Reported measurements

As measured, Al (quasi-isotropic, 298 K) is found to have a transverse speed of sound of 3.1 km/s.

As measured, TeO2 (tetragonal, Hill average from single-crystal constants, 293 K) is found to have a transverse speed of sound of 1.8 km/s.

As measured, SiO2 (amorphous, vitreous silica, 298 K) is found to have a transverse speed of sound of 3.8 km/s.

As measured, Mg3Al2(SiO4)3 (Ia-3d, pyrope (garnet)) is found to have a transverse speed of sound of 5 km/s.

MgO (Fm-3m, rock salt, Hill average of single-crystal constants, 293 K) was studied experimentally, and its transverse speed of sound equals 6 km/s.

Al2O3 (ceramic, 99.5% alumina with aluminosilicate glass, density 3.89 g/cm3) was studied experimentally, and its transverse speed of sound equals 6.2 km/s.

As measured, GaAs (long-wavelength limit, along [100]) is found to have a transverse speed of sound of 3.4 km/s.

As measured, Pb is found to have a transverse speed of sound of 0.89 km/s.

As measured, C (Fd-3m, diamond, parallel-polarised transverse mode, along [110]) is found to have a transverse speed of sound of 13 km/s.

As measured, La0.75Fe3CoSb12 (Im-3, skutterudite, 98% dense, 298 K) is found to have a transverse speed of sound of 2.7 km/s.

As measured, TiO2 (P42/mnm, rutile, polarised along [001], along [110]) is found to have a transverse speed of sound of 5.4 km/s.

FeS2 (pyrite) was studied experimentally, and its transverse speed of sound equals 5 km/s.

FeS2 (pyrite) was studied experimentally, and its transverse speed of sound equals 5.2 km/s.

AlAs (F-43m, zincblende, along [100]) was studied experimentally, and its transverse speed of sound equals 3.9 km/s.

As measured, LiH (polycrystal, 7Li isotope, 298 K) is found to have a transverse speed of sound of 6.7 km/s.

As measured, Ag (quasi-isotropic, 298 K) is found to have a transverse speed of sound of 1.7 km/s.

GeO2 (P42/mnm, rutile, 298 K) was studied experimentally, and its transverse speed of sound equals 4.9 km/s.

Cu (along [100], 293 K) was studied experimentally, and its transverse speed of sound equals 2.9 km/s.

B4C (ceramic, hot-pressed, 97% purity, about 99% dense, unstressed, 298 K) was studied experimentally, and its transverse speed of sound equals 8.8 km/s.

As measured, Y3Ga5O12 (garnet, along [100], 298 K) is found to have a transverse speed of sound of 4.1 km/s.

NiO (trigonal, Hill average from single-crystal constants, 296 K) was studied experimentally, and its transverse speed of sound equals 3.7 km/s.

As measured, C60 (3D-polymerized fullerite, ultrahard, quenched after synthesis at 13 GPa and 1870 K) is found to have a transverse speed of sound of 9.7 km/s.

Mg2SiO4 (isotropic average, from elastic constants, 700 K) was studied experimentally, and its transverse speed of sound equals 4.9 km/s.

Mo was studied experimentally, and its transverse speed of sound equals 3.5 km/s.